Experimental results

## LiH3(SeO3)2 (optical absorption edge, 293 K)
Measured results
temperature slope of the gap: -2 meV/K

## Cd3P2 (P42/nmc, tetragonal)
Measured results
temperature slope of the gap: -0.18 meV/K

## Si (300 K)
Measured results
temperature slope of the gap: -0.273 meV/K

## GaAs
Measured results
temperature slope of the gap: -0.42 meV/K

## Cd4Sb3 (β, monoclinic)
Measured results
temperature slope of the gap: -0.36 meV/K